Experimental results

- Al2O3 (film, ion-beam sputtered): band gap (experimental) 6.5 eV